Experimental results

According to lab measurements, UO2 (298 K) has a longitudinal speed of sound of 5.4 km/s.
According to lab measurements, Si (298 K) has a longitudinal speed of sound of 8.4 km/s.
In the laboratory, Ni2GeO4 (Fd-3m, polycrystal, spinel) shows a longitudinal speed of sound of 7.1 km/s.
In the laboratory, SiO2 (alpha-quartz, isotropic average from single crystal, 298 K) shows a longitudinal speed of sound of 6 km/s.